Reported measurements

## CuGaInO4 (powder, hexagonal layered)
Experimental results
unit cell: a = 3.35 Å, c = 24.82 Å

## Ca(Ca0.5Os0.5)O3 (orthorhombic)
Experimental results
unit cell: a = 5.73 Å, b = 7.87 Å, c = 5.8 Å

## PrSn3 (Pm-3m, L1_2)
Experimental results
unit cell: a = 4.7 Å

## Ag0.63Ce3S2.63Cl0.37(SiS4) (hexagonal)
Experimental results
unit cell: a = 10.29 Å, c = 5.73 Å

## Cs2CrO4 (β-K2SO4 type)
Experimental results
unit cell: a = 8.43 Å, b = 6.3 Å, c = 11.2 Å

## Zn (P63/mmc, hcp (Mg type), 298 K)
Experimental results
unit cell: a = 2.66 Å, c = 4.95 Å

## CuZn3 (Im-3m, δ, A2, phase stable between 550 and 700 C)
Experimental results
unit cell: a = 3 Å

## MnAs (P63/mmc, NiAs type)
Experimental results
unit cell: a = 3.71 Å, c = 5.69 Å